Experimental results

Cr (maximum amplitude of spin-density wave, for Cr) by measurement -> ordered moment 0.59 μB
La2CuO4 (for Cu) by measurement -> ordered moment 0.6 μB
NdFe2Ge2 (for Nd) by measurement -> ordered moment 3.38 μB
UN (for U) by measurement -> ordered moment 0.75 μB